Experimental results

According to lab measurements, GaAs (n-type, CE surface, with Pt, 300 K) has a Schottky barrier for electrons of 0.9 eV.
In the laboratory, GaAs (n-type, Au deposited at 77 K, with Au, 298 K) shows a Schottky barrier for electrons of 0.96 eV.
In the laboratory, ZnS (with Al, 300 K) shows a Schottky barrier for electrons of 0.8 eV.
According to lab measurements, GaP ((111) face, n-type, chemically etched surface, with Cr, 300 K) has a Schottky barrier for electrons of 1.2 eV.
In the laboratory, Si ((001) face, degenerate n-type Bi2Se3 contact, with Bi2Se3) shows a Schottky barrier for electrons of 0.34 eV.
According to lab measurements, ZnSe (vacuum cleaved, with Au, 300 K) has a Schottky barrier for electrons of 1.4 eV.
According to lab measurements, SiC (P63mc, (0001) face, 6H, n-type, centre of local barrier distribution, diode with ideality factor 1.06, with Pd) has a Schottky barrier for electrons of 1.3 eV.
In the laboratory, Si ((100) face, epitaxial interface with (111) A facets, with NiSi2) shows a Schottky barrier for electrons of 0.65 eV.
In the laboratory, Si ((111) face, type-B epitaxial interface, n-type, laterally homogeneous, with NiSi2, 298 K) shows a Schottky barrier for electrons of 0.79 eV.
In the laboratory, GaAs (with Co2GaAs) shows a Schottky barrier for electrons of 0.74 eV.
In the laboratory, Si ((111) face, type B epitaxial interface, 7-fold, with NiSi2) shows a Schottky barrier for electrons of 0.79 eV.
According to lab measurements, GaAs ((100) face, n-type, annealed at 500 C or above in As4 flux, with Sc0.32Er0.68As) has a Schottky barrier for electrons of 1 eV.